What is the band gap of YOs4P12? It has none, as it is a metal.

Yttrium sulfide (Y2S3) is a semiconductor with a band gap of 2.58 eV.

What is the band gap of yttrium gallium garnet? It is 6.6 eV.

Ir3Y has no band gap: it is a metal.